Values from experiment

## SrSO4 (celestite, 298 K)
Measured results
elastic constant C66: 26.6 GPa

## Mg1.834Fe0.166SiO4 (olivine)
Measured results
elastic constant C66: 79.3 GPa